compound, source, magnetic order
Eu (complex structure), measured, antiferromagnetic
"Rb2Co0.7Mg0.3F4 (I4/mmm, K2NiF4 type)", measured, antiferromagnetic
"ErAs (Fm-3m, NaCl type)", measured, antiferromagnetic
"BiFeO3 (cycloidal spin modulation, 620 A period)", measured, antiferromagnetic
"AlCr2 (I4/mmm, β)", measured, antiferromagnetic
"Fe2O3 (R-3c, hematite, below Morin transition near 264 K; weakly ferromagnetic above)", measured, antiferromagnetic
"CoTiO3 (R-3, ilmenite)", measured, antiferromagnetic
EuTiO3 (G-type), measured, antiferromagnetic
PbCr0.33Mn0.33W0.33O3 (perovskite), measured, antiferromagnetic
Nd2Fe12Si2B (P42/mnm), measured, ferromagnetic
"Dy (base-plane, moments along a)", measured, ferromagnetic
K3C60(NH3) (face-centered orthorhombic), measured, antiferromagnetic